Task: give the experimental result for Eu3Ti2O7 (relative to Sm2O3; component with very small quadrupole interaction, for Eu, 2.3 K).
Answer: isomer shift -13.8 mm/s

Q: What isomer shift has been measured for MnTe2 (against 125I/Cu, for Te, 77.3 K)?
A: 0.2 mm/s.

Q: What isomer shift has been measured for AuYb (against Pt source, for Au, 4.2 K)?
A: 7.35 mm/s.

Task: give the experimental result for Gd2O3 (154Gd 123 keV resonance, relative to EuF3, for Gd, 4.2 K).
Answer: isomer shift 0.12 mm/s

Task: give the experimental result for NaMg1.6Fe1.4Al6(BO3)3Si6O18(OH)4 (R3m, tourmaline (dravite-schorl), against Fe metal; Fe2+ at Y site, doublet of 22.9% area, for Fe, 298 K).
Answer: isomer shift 1.067 mm/s

Q: What isomer shift has been measured for ZnS (P63mc, wurtzite, 1-5% Fe impurity, doublet, relative to metallic iron, for Fe, 77 K)?
A: 0.69 mm/s.

Task: give the experimental result for EuPd2 (against Eu2O3, for Eu, 4.2 K).
Answer: isomer shift -9.5 mm/s

Q: What isomer shift has been measured for FeB (alpha, relative to Fe metal, for Fe, 4.2 K)?
A: 0.35 mm/s.